Reported measurements

NH4H2PO4 (at 589 nm, in the basal plane) was studied experimentally, and its refractive index equals 1.5. As measured, Gd2SiO5 is found to have a refractive index of 1.9. As measured, RbH2AsO4 (at 550 nm, in the basal plane) is found to have a refractive index of 1.6. KNbO3 (at 3000 nm, orthorhombic, least principal value, 295 K) was studied experimentally, and its refractive index equals 2.1. As measured, ZnCO3 (R-3c, at 589 nm, smithsonite, natural, about 1 wt% Fe, Mg, Ca oxides, in the basal plane) is found to have a refractive index of 1.8. As measured, SiO2 (amorphous, at 2058.1 nm, fused silica, 300 K) is found to have a refractive index of 1.4. (ZrO2)0.7199(Gd2O3)0.2801 was studied experimentally, and its refractive index equals 2.2. As measured, Cd(NH3)4SeSO3 (at 589 nm, middle principal value) is found to have a refractive index of 1.6. As measured, Na2CaFe5Al2Si6O22(OH)2 (at 589 nm, mboziite, monoclinic amphibole, natural mineral, greatest principal value) is found to have a refractive index of 1.7. Ba0.39Sr0.61Nb2O6 (at 532.1 nm, in the basal plane) was studied experimentally, and its refractive index equals 2.4. Mn3Al2Si3O12 (Ia-3d, at 589 nm, spessartine garnet, natural gem) was studied experimentally, and its refractive index equals 1.8. LiNa5(PO4)2 (P212121, at 589 nm, olympite, greatest principal value) was studied experimentally, and its refractive index equals 1.5. FeCO3 (R-3c, at 535 nm, siderite, natural crystal, about 1% MnO, along c) was studied experimentally, and its refractive index equals 1.6. As measured, MgCrO4(H2O)7 (at 656 nm, least principal value) is found to have a refractive index of 1.5. As measured, MgO (visible spectrum) is found to have a refractive index of 1.7. As measured, CaF2 (Fm-3m, at 198.81 nm, fluorite, in air) is found to have a refractive index of 1.5. CdTe (at 700 nm) was studied experimentally, and its refractive index equals 2.9. As measured, Ti (film, at 1100 nm) is found to have a refractive index of 3. BaTiO3 (at 633 nm, cubic, above Curie temperature) was studied experimentally, and its refractive index equals 2.4. K3Rh(SO3)3(NH3)3(H2O)6 (at 589 nm, in the basal plane) was studied experimentally, and its refractive index equals 1.6. As measured, ZnO (P63mc, at 800 nm, wurtzite, in the basal plane) is found to have a refractive index of 2. TiO2 (film, at 1000 nm, deposited on substrate at 300 C, 298 K) was studied experimentally, and its refractive index equals 2.3. As measured, NaAlSi3O8 (at 589 nm, low albite, Al,Si-ordered, middle principal value) is found to have a refractive index of 1.5. Na2HPO4(H2O)7 (at 589 nm, single value given for biaxial crystal) was studied experimentally, and its refractive index equals 1.4.